{"formula": "CaSi2 (tetragonal)", "source": "experimental", "superconducting temperature [K]": 1.58}
{"formula": "Nb3Au0.7Pt0.3 (Pm-3n, A15, most disordered sample)", "source": "experimental", "superconducting temperature [K]": 9}
{"formula": "La80Ga20 (amorphous)", "source": "experimental", "superconducting temperature [K]": 3.97}
{"formula": "CsOs2O6 (β-pyrochlore)", "source": "experimental", "superconducting temperature [K]": 3.3}
{"formula": "La1.85Sr0.15CuO4", "source": "experimental", "superconducting temperature [K]": 34.7}
{"formula": "Tl2Ba2Ca0.75Y0.25Cu1.92Co0.08O8 (ceramic, Tl-2212, nominal cations)", "source": "experimental", "superconducting temperature [K]": 28}
{"formula": "Ti14Hf56Nb30", "source": "experimental", "superconducting temperature [K]": 5.6}
{"formula": "LuRh1.2Sn4", "source": "experimental", "superconducting temperature [K]": 4.1}